- RbPb2Br5 (K3_1 type): unit cell (lab-measured) a = 8.43 Å, c = 14.5 Å
- Ca2SiO4 (powder, γ (calico-olivine)): unit cell (lab-measured) a = 5.082 Å, b = 11.224 Å, c = 6.764 Å